Laboratory data

NbN (film, sputtered, 300 K) | measured | resistivity 390 μΩ cm